Experimental results

- SiC (β (cubic), 298 K): elastic constant C12 (measured) 142 GPa
- Fe: elastic constant C12 (measured) 134 GPa
- SrO: elastic constant C12 (measured) 47 GPa
- Ta (Im-3m, bcc, 298 K): elastic constant C12 (measured) 161 GPa
- NH4H2PO4 (tetragonal): elastic constant C12 (measured) 7.2 GPa
- Fe3O4 (Fd-3m, magnetite, spinel, 298 K): elastic constant C12 (measured) 104 GPa
- NaCl (300 K): elastic constant C12 (measured) 13.2 GPa
- InSb (F-43m, zincblende): elastic constant C12 (measured) 35.8 GPa
- Al: elastic constant C12 (measured) 62.2 GPa
- In (293 K): elastic constant C12 (measured) 39.5 GPa
- TiO2 (P42/mnm, rutile, 573 K): elastic constant C12 (measured) 162 GPa
- PbMoO4 (tetragonal, 298 K): elastic constant C12 (measured) 68 GPa